When Au3Zn (orthorhombic) is measured, the unit cell is a = 16.65 Å, b = 5.58 Å, c = 5.59 Å. When NH4SbF4 is measured, the unit cell is a = 16.33 Å, b = 6.96 Å, c = 8.23 Å. Researchers measured K2ZnO2 (orthorhombic) and found that its unit cell is a = 5.96 Å, b = 10.4 Å, c = 5.4 Å. Researchers measured La0.5Ca0.3MnO3 (ceramic, orthorhombic perovskite, 298 K) and found that its unit cell is a = 5.46 Å, b = 7.74 Å, c = 5.45 Å.